Values from experiment

formula	electron–phonon coupling constant (experimental)
Sn0.9Cu0.1 (amorphous, film, tunnelling)	1.84